formula	melting point (measured) [°C]
Ca3B2O6	1460
SnCl2 (orthorhombic)	246
K2SO4 (P63mc, hexagonal)	1069
Re (P63/mmc, hcp)	3170
CaSi2 (hexagonal)	1040
Co2B	1285
K2CoCl4	436
NaHSO4(H2O)	58
TmBr2	619
Pb (freezing point)	327.5
SnTe (Fm-3m, NaCl type)	800
Fe2O3 (R-3c, hematite)	1560
K1.25Pb3.5Bi7.25Se15	734
Nb (Im-3m, bcc)	2468
Sb2O3	655
Al2TiO5 (α)	1860